Measured properties

Researchers measured Ba3Al2P4 (orthorhombic, calculated from X-ray cell, 200 K) and found that its density is 4.042 g/cm³. Researchers measured Fe and found that its density is 7.9 g/cm³. When Cu2Mg2(CO3)(OH)6(H2O)2 (callaghanite) is measured, the density is 2.71 g/cm³. Researchers measured K2EuGeSe5 (monoclinic, 167 K) and found that its density is 4.404 g/cm³. When BiF3 is measured, the density is 8.75 g/cm³. Researchers measured La2(SO4)3 (sample not very pure, 296 K) and found that its density is 3.829 g/cm³. When TaSnS2 (P63/mmc, powder, density from cell) is measured, the density is 7.31 g/cm³. Researchers measured Tl4Fe(CN)6(H2O)2 (triclinic) and found that its density is 4.641 g/cm³.